Calcium pyroniobate has a 4.3 eV bandgap. For Nb0.6Ru0.4, the bandgap is zero.